Laboratory data

- CdS (Cd-rich crystals, at constant Cd pressure, for Cd, 973 to 1173 K): activation energy of diffusion (lab-measured) 1.26 eV
- Nb (below about the Debye temperature, for H): activation energy of diffusion (lab-measured) 0.068 eV
- Fe (bcc, for C): activation energy of diffusion (lab-measured) 0.87 eV
- SiO2 (amorphous, film, for H2O): activation energy of diffusion (lab-measured) 0.79 eV
- Sb (for Sb, along c): activation energy of diffusion (lab-measured) 2.0815 eV
- Fe (Im-3m, α, for N): activation energy of diffusion (lab-measured) 0.77839 eV
- PbS (doped with 0.5 mol% Bi2S3, for Pb): activation energy of diffusion (lab-measured) 1.07 eV
- Ni0.729Sb0.271 (Fm-3m, β, DO3 (Fe3Si type), for Ni, 873 to 1273 K): activation energy of diffusion (lab-measured) 0.642 eV
- InAs (for Te, 873 to 1173 K): activation energy of diffusion (lab-measured) 1.28 eV
- GaSb (labelled I of two, for Fe, 773 to 923 K): activation energy of diffusion (lab-measured) 1.9 eV
- InAs (for Hg, 923 to 1123 K): activation energy of diffusion (lab-measured) 1.32 eV
- CoO (chemical diffusion coefficient, for Co, 1073 to 1313 K): activation energy of diffusion (lab-measured) 1.0255 eV
- PbTe (Te-rich crystal, for Pb, 793 to 1002 K): activation energy of diffusion (lab-measured) 2.65 eV
- InAs (F-43m, zincblende, for Au): activation energy of diffusion (lab-measured) 0.65 eV
- Ag (dilute, for Zn, 913 to 1198 K): activation energy of diffusion (lab-measured) 1.81 eV
- Si (for P): activation energy of diffusion (lab-measured) 3.4 eV